Laboratory data

composition & method & bond length [Å] \\
\hline
Pd (Fm-3m, fcc, for Pd-Pd, 298 K) & experiment & 2.8 \\
VO2 (P21/c, monoclinic, shorter of two alternating V-V distances, for V-V) & experiment & 2.6 \\
(NH4)2Cu(SO4)2(H2O)6 (Tutton salt, Cu-O(9), shortest bond, for Cu-O, 203 K) & experiment & 2 \\
SiO2 (quartz, shorter of two Si-O bonds, 66 deg to c axis, for Si-O) & experiment & 1.6 \\
SnF2 (α, shortest of several unequal bonds, for Sn-F) & experiment & 2 \\
PuO2 (Fm-3m, fluorite, for Pu-O) & experiment & 2.3 \\
(NH4)3F(MoO(O2)F4) (Pbca, shortest Mo-F, for Mo-F) & experiment & 1.9 \\
TiO2 (Pbca, brookite, longest of 6 unequal bonds, for Ti-O) & experiment & 2 \\
KN3 (for K-N) & experiment & 3 \\
Hg0.75Re0.25Sr2CaCu2O7 (in-plane bond of ReO6 octahedron, for Re-O) & experiment & 1.9 \\
CsBrI2 (for Br-I) & experiment & 2.9 \\
CaO2(H2O)8 (for O-O) & experiment & 1.5 \\
WO3 (WO3 type, for W-O) & experiment & 1.8 \\
LiOH(H2O) (C2/m, for Li-O) & experiment & 2 \\
CuBr2 (four short bonds of elongated octahedron, for Cu-Br) & experiment & 2.4 \\
La0.7Ca0.25K0.05MnO3 (for Mn-O) & experiment & 1.9 \\
Ba2YCu3O6.06 (P4/mmm, tetragonal, Y-O(2), for Y-O, 298 K) & experiment & 2.4 \\
YBa2Cu3O7 (Pmmm, Cu(2)-O(4), plane copper to apical oxygen, for Cu-O) & experiment & 2.3 \\
CsSnCl3 (P21/c, monoclinic, shortest of three short Sn-Cl bonds, for Sn-Cl) & experiment & 2.5 \\
Mg2Si (Fm-3m, fluorite type, for Mg-Si) & experiment & 2.8 \\
NpSe (Fm-3m, NaCl type (B1), for Np-Se) & experiment & 2.9 \\
HoN (Fm-3m, rocksalt, for Ho-N) & experiment & 2.4 \\
PbClBr (for Pb-Cl) & experiment & 3 \\
Fe3O4 (magnetite, mean over octahedral Fe site, for Fe-O) & experiment & 2 \\